{"formula": "Au (Drude, interband term separate)", "source": "lab-measured", "plasma energy [eV]": 9}
{"formula": "KC8 (in the basal plane)", "source": "lab-measured", "plasma energy [eV]": 4.6}
{"formula": "Au (Drude model parameter)", "source": "lab-measured", "plasma energy [eV]": 9.1}
{"formula": "TaSi2", "source": "lab-measured", "plasma energy [eV]": 2.7}
{"formula": "VSi2 (in the basal plane)", "source": "lab-measured", "plasma energy [eV]": 1.6}
{"formula": "Cu (bulk, Drude parameter)", "source": "lab-measured", "plasma energy [eV]": 9.3}
{"formula": "Al (Drude plasma energy)", "source": "lab-measured", "plasma energy [eV]": 15.1}
{"formula": "Cu (film, about 129 nm film, interband part fitted with beta-distributed oscillators)", "source": "lab-measured", "plasma energy [eV]": 8.6}
{"formula": "NbSe3 (along chain direction)", "source": "lab-measured", "plasma energy [eV]": 1.15}
{"formula": "YBa2Cu3O7 (Cu-O plane (2-D) carriers only, along b)", "source": "lab-measured", "plasma energy [eV]": 1.73}
{"formula": "Al (approximate, from reflectivity roll-off)", "source": "lab-measured", "plasma energy [eV]": 16}
{"formula": "K", "source": "lab-measured", "plasma energy [eV]": 3.9}
{"formula": "GdP (free-electron part after removing interband transitions; sample-dependent carrier density, 300 K)", "source": "lab-measured", "plasma energy [eV]": 1.53}
{"formula": "Au (film, 120 nm annealed film on mica)", "source": "lab-measured", "plasma energy [eV]": 8.38}
{"formula": "Al", "source": "lab-measured", "plasma energy [eV]": 14.98}
{"formula": "WSi2 (along c)", "source": "lab-measured", "plasma energy [eV]": 1.8}
{"formula": "Al (Fm-3m, fcc)", "source": "lab-measured", "plasma energy [eV]": 14.75}
{"formula": "Ag", "source": "lab-measured", "plasma energy [eV]": 8.81}
{"formula": "Cu (Drude fit with constant interband permittivity)", "source": "lab-measured", "plasma energy [eV]": 8.7}
{"formula": "YBa2Cu3O7 (Cu-O plane (2-D) carriers, along a)", "source": "lab-measured", "plasma energy [eV]": 1.73}
{"formula": "CsBiC8 (β, stage 2, in the basal plane)", "source": "lab-measured", "plasma energy [eV]": 2.6}
{"formula": "SN (polymeric (SN)x, along b)", "source": "lab-measured", "plasma energy [eV]": 4.6}
{"formula": "K0.30MoO3 (blue bronze, metallic state above 180 K, along b)", "source": "lab-measured", "plasma energy [eV]": 2.7}
{"formula": "VSi2 (along c)", "source": "lab-measured", "plasma energy [eV]": 2.94}